| formula | thermal conductivity [W/(m K)], measured |
|---|---|
| HfN (ceramic, 298 K) | 28 |
| MgAl2O4 (Fd-3m, polycrystal, spinel, 300 K) | 16 |
| Zn (in the basal plane, 298 K) | 120.4 |
| KBr (299 K) | 2.9 |
| Zn4Sb3 (R-3c, β, 650 K) | 0.7 |
| Si3N4 (293 K) | 30.7 |
| GdB6 (293 K) | 20.5 |
| C (Fd-3m, diamond, 76 K) | 14200 |
| Bi (373 K) | 7.53 |
| Hf (293 K) | 20.9 |
| Al2O3 (R-3c, corundum, along c) | 34.92 |
| SiO2 (amorphous, fused silica, 573 K) | 1.76 |
| Mo (373 K) | 142 |
| Cr (Im-3m, bcc) | 92 |
| Pb (solid at melting point) | 30 |
| YB6 (293 K) | 29.3 |
| Dy (273 to 373 K) | 10 |
| VC (273 K) | 39.3 |
| TiO2 (P42/mnm, rutile, along c, 273 K) | 13 |
| InP (F-43m, 500 K) | 33 |
| Nb0.705Sn0.295 (vapour-deposited strip, superconducting state, 4 K) | 0.07 |
| CaO (ceramic, 1273 K) | 7.8 |
| Au0.504Ag0.496 (373 K) | 89 |
| Cu (rough value, 273 K) | 390 |
| Nd2Zr2O7 (ceramic, pyrochlore, approximate value, 1073 K) | 1.25 |
| C (graphite, pyrolytic, in the basal plane, 273 K) | 2230 |
| MgO (ceramic, commercial material, 293 K) | 42 |
| K1.25Pb3.50Bi7.25Se15 (polycrystal, ingot, corrected for radiative losses) | 1.26 |
| TaB2 (hexagonal, 293 K) | 10.89 |
| Gd3Ga5O12 (garnet, Nd-doped) | 6.4 |
| BiCuSeO (lattice part, undoped, electronic part subtracted via Wiedemann-Franz, 923 K) | 0.32 |
| C (graphite, artificial graphite, 373 to 663 K) | 141 |